Values from experiment

RuSe2 (298.15 K) by measurement -> heat capacity 69.9 J/(mol K)
Pb (298 K) by measurement -> heat capacity 27 J/(mol K)
Te (298 K) by measurement -> heat capacity 25.09 J/(mol K)
P (yellow (white), 298 K) by measurement -> heat capacity 23.22 J/(mol K)
Al2O3 (mean over 0 to 100 C, 273 to 373 K) by measurement -> heat capacity 78 J/(mol K)
K2O (298 K) by measurement -> heat capacity 72 J/(mol K)
BeO (273 to 373 K) by measurement -> heat capacity 25.86 J/(mol K)
CsH (298 K) by measurement -> heat capacity 40.6 J/(mol K)
Al4C3 (298 K) by measurement -> heat capacity 116.8 J/(mol K)
C (Fd-3m, diamond, 273 K) by measurement -> heat capacity 5.22 J/(mol K)
Al2O3 (κ, 298.15 K) by measurement -> heat capacity 80.73 J/(mol K)
Hg2SO4 (298 K) by measurement -> heat capacity 132 J/(mol K)